Experimental results

Measurements on Mn5(OH)4(AsO4)2 (at 589 nm, arsenoclasite, least principal value) yield a refractive index of 1.787.
By experiment, one obtains for HgS (at 10000 nm, α, along c, 298 K) a refractive index of 2.8522.